Laboratory data

When Fe3Al2(SiO4)3 (garnet, 673 K) is measured, the volume thermal expansion coefficient is 25 10⁻⁶/K.
Researchers measured Sn (282 to 345 K) and found that its volume thermal expansion coefficient is 70 10⁻⁶/K.
When CaF2 (fluorite, 194.15 K) is measured, the volume thermal expansion coefficient is 46 10⁻⁶/K.
When SrTiO3 is measured, the volume thermal expansion coefficient is 28 10⁻⁶/K.
Researchers measured Pb (293 K) and found that its volume thermal expansion coefficient is 86 10⁻⁶/K.
Researchers measured SiO2 (coesite, 673 K) and found that its volume thermal expansion coefficient is 11 10⁻⁶/K.
When CaO (300 to 1250 K) is measured, the volume thermal expansion coefficient is 40 10⁻⁶/K.
When Na0.59K0.41AlSiO4 (nepheline, 1073 K) is measured, the volume thermal expansion coefficient is 49 10⁻⁶/K.